composition	hole mass (measured) [m_e]
GaN (P63mc, wurtzite, transport (conductivity) effective mass, 298 K)	0.8
Ge (approximate, anisotropy ignored, heavy holes)	0.3
PbSe (curvature mass, multiple valence band maxima, longitudinal, 298 K)	0.095
GaSb (heavy holes)	0.3
PbSe (fcc, longitudinal)	0.084
GaAs (along [100], heavy holes, 298 K)	0.33
GaAs (p-type, cyclotron mass, B along [111], heavy holes, 77 K)	0.56
HgTe (band curvature, heavy holes, 298 K)	0.5
Ge (density-of-states, 300 K)	0.357
La1.95Sr0.05CuO4 (effective mass of doped carriers, approximate)	2.1
InSb	0.39
CdTe (magnetic field along <110>, mass in plane normal to field, heavy holes)	0.81
GaSb (F-43m, zincblende, heavy holes)	0.28
InSb (F-43m, zincblende, heavy holes, 4.2 K)	0.41
ZnS (weighted average)	0.57
Ge (Fd-3m, diamond, split-off, averaged)	0.095